ZnTiO3 (298 K) | experimental | formation enthalpy -309 kcal/mol
Cs2NaPuCl6 (298 K) | experimental | formation enthalpy -548 kcal/mol
CaH2 | experimental | formation enthalpy -46 kcal/mol
PtAl (298 K) | experimental | formation enthalpy -48 kcal/mol
Pb3O4 (298 K) | experimental | formation enthalpy -176 kcal/mol
K2Ca23Si12O48 (298 K) | experimental | formation enthalpy -6490 kcal/mol
CaSO4 (α, soluble) | experimental | formation enthalpy -341 kcal/mol
PdCl2 (298 K) | experimental | formation enthalpy -40 kcal/mol
CrO2 (298 K) | experimental | formation enthalpy -139 kcal/mol
FeVO4 (298 K) | experimental | formation enthalpy -278 kcal/mol
AgF (Fm-3m, NaCl type, 298 K) | experimental | formation enthalpy -48 kcal/mol
CuBr | experimental | formation enthalpy -25 kcal/mol
CuN3 (azide, 298 K) | experimental | formation enthalpy 67 kcal/mol
Ca3N2 (pseudo-hexagonal, 298 K) | experimental | formation enthalpy -105 kcal/mol
AlAs | experimental | formation enthalpy -29 kcal/mol
BaCO3 (witherite, 298 K) | experimental | formation enthalpy -291 kcal/mol
Ag2SO3 | experimental | formation enthalpy -116 kcal/mol
CuSe (298 K) | experimental | formation enthalpy -10 kcal/mol
AgCl (298 K) | experimental | formation enthalpy -30 kcal/mol
ZrOSO4(H2O)4 | experimental | formation enthalpy -672 kcal/mol
ZnO (powder, inactive oxide, BET 0.5 m2/g, 298 K) | experimental | formation enthalpy -83 kcal/mol
MnS (β, sphalerite, 298 K) | experimental | formation enthalpy -48 kcal/mol
CaSeO4 (298 K) | experimental | formation enthalpy -265 kcal/mol
TlF (α, 298 K) | experimental | formation enthalpy -78 kcal/mol